Experimental results

Experiments find that C (diamond, natural diamond) has a Young's modulus of 1190 GPa.
Experiments find that Al2O3 (polycrystal, high-density, porosity below 5%, 298 K) has a Young's modulus of 366 GPa.